compound, source, extinction coefficient
Co (at 632.8 nm), lab-measured, 4.16
"InAs (F-43m, at 619.9 nm, zincblende)", lab-measured, 0.634
Ni (at 476.8 nm), lab-measured, 2.81
"Pb (at 1000 nm, 293 K)", lab-measured, 5.32
Ge (at 514.5 nm), lab-measured, 2.5
"Cu (film, at 650 nm, thin film deposited in vacuum)", lab-measured, 3.57
InSb (at 124 nm), lab-measured, 0.88
"Ir3Si5 (film, at 111.7 nm, polycrystalline film, at 11.10 eV)", lab-measured, 0.661
Fe (at 589 nm), lab-measured, 3.2
"CrO3 (film, at 248 nm)", lab-measured, 0.392
"GaAs (at 275.4 nm, intrinsic, 298 K)", lab-measured, 2.919
"Cr (film, at 550 nm)", lab-measured, 3
GaP (at 500 nm), lab-measured, 0.0025
"Mo (at 436 nm, bulk sample)", lab-measured, 3.283
Al (at 590 nm), lab-measured, 7.15
Si (at 193 nm), lab-measured, 2.88